## DyFeSi (P4/nmm, PbFCl type)
Experimental results
unit cell: a = 3.961 Å, c = 6.745 Å

## PrB6 (polycrystal)
Experimental results
unit cell: a = 4.132 Å

## TmGaMgO4 (R-3m, (1,1)-type)
Experimental results
unit cell: a = 3.417 Å, c = 25.1 Å

## Fe2O3 (P213, maghemite, γ)
Experimental results
unit cell: a = 8.339 Å

## Cd(OH)2 (β, hexagonal)
Experimental results
unit cell: a = 3.494 Å, c = 4.71 Å

## FeBr2 (P-3m1, CdI2 type)
Experimental results
unit cell: a = 3.74 Å, c = 6.17 Å

## (La0.925Ba0.075)2CuO4 (orthorhombic)
Experimental results
unit cell: c = 13.257 Å

## Mg0.8Cd0.2Fe2O4 (Fd-3m, ceramic, spinel, sintered with 2.5 wt% Bi2O3 aid)
Experimental results
unit cell: a = 8.453 Å

## FeTm4S7 (Y5S7 type)
Experimental results
unit cell: a = 12.499 Å, b = 3.746 Å, c = 11.298 Å

## Fe3(PO4)2(OH)2 (barbosalite)
Experimental results
unit cell: a = 7.397 Å, b = 7.489 Å, c = 7.313 Å

## Co(NH3)5(H2O)(SO4)I (K2PtCl6 type)
Experimental results
unit cell: a = 10.62 Å

## Cr2N (hexagonal)
Experimental results
unit cell: a = 4.811 Å

## CdTe (P63mc, wurtzite)
Experimental results
unit cell: a = 4.572 Å

## FeS (P63/mmc, β, NiAs type)
Experimental results
unit cell: a = 3.45 Å, c = 5.882 Å

## Ho (P63/mmc, hcp)
Experimental results
unit cell: a = 3.58 Å, c = 5.61 Å

## YB6 (Pm-3m, CaB6 type)
Experimental results
unit cell: a = 4.102 Å

## C (P63/mmc, graphite)
Experimental results
unit cell: a = 2.46 Å, c = 6.73 Å

## CsZr2(PO4)3 (hexagonal axes)
Experimental results
unit cell: a = 8.62 Å, c = 24.86 Å

## CeYb3S6 (monoclinic, unique axis c (gamma angle given))
Experimental results
unit cell: c = 3.94 Å

## Ca3Co4O9 (ceramic, misfit-layered, b2 of two misfit sublattices)
Experimental results
unit cell: b = 2.808 Å

## Sm2O3 (rare earth C)
Experimental results
unit cell: a = 10.93 Å

## SiC (F-43m, 3C, 300 K)
Experimental results
unit cell: a = 4.359 Å

## Ni5Cd21 (D8_1-3)
Experimental results
unit cell: a = 9.76 Å

## K3(VO)(V2O3)(PO4)2(HPO4)
Experimental results
unit cell: a = 7.023 Å, b = 13.309 Å, c = 14.294 Å